Measured properties

Task: give the experimental result for Ba7Li1.75Mn3.5O15.75 (hexagonal perovskite polytype, Curie-Weiss fit 100-220 K, field 0.3 kOe).
Answer: Curie-Weiss temperature -55 K

Q: What Curie-Weiss temperature has been measured for NdIr4P9Ge3 (Im-3, filled skutterudite)?
A: -2.28 K.